Reported measurements

compound, source, band gap [eV]
"Y3Fe5O12 (Ia-3d, garnet)", experimental, 2.8
InP (300 K), experimental, 1.34
"SiC (P63mc, 4H, approximate)", experimental, 3.23
"Cs2AgBi0.5Sb0.5BrI5 (powder, tetragonal double perovskite, indirect, nominal Sb fraction, approximate Br content, optical absorption)", experimental, 1.78
Nd2S3, experimental, 2.7
"RbF (Fm-3m, cubic NaCl)", experimental, 10.0
"GaP (zincblende, indirect, 300 K)", experimental, 2.27
LaTa3O9 (perovskite), experimental, 3.87